Experimental results

Al2SiO5 (andalusite, 298.15 K) by measurement -> formation enthalpy -2580 kJ/mol
Fe5Al2Si3O10(OH)8 (daphnite (chamosite), 298 K) by measurement -> formation enthalpy -7150 kJ/mol
SrUO4 (α (rhombohedral), 298.15 K) by measurement -> formation enthalpy -1990 kJ/mol
Ag2S (α, 298.15 K) by measurement -> formation enthalpy -33 kJ/mol
BeO (298 K) by measurement -> formation enthalpy -611 kJ/mol
Gd2O3 by measurement -> formation enthalpy -1820 kJ/mol
CaAl2O4 (298.15 K) by measurement -> formation enthalpy -2330 kJ/mol
TiOCl (FeOCl type, 298 K) by measurement -> formation enthalpy -762 kJ/mol